Reported measurements

Measurements on Ca5(PO4)3F (apatite, 3He implanted, natural Durango apatite, for He) yield an activation energy of diffusion of 117 kJ/mol.
By experiment, one obtains for Sn (for In, in the basal plane, 453 to 494 K) an activation energy of diffusion of 108 kJ/mol.
By experiment, one obtains for Fe (Fm-3m, γ, just above 900 C, for C) an activation energy of diffusion of 144 kJ/mol.
Measurements on TiO2 (representative literature value, for O) yield an activation energy of diffusion of 247 kJ/mol.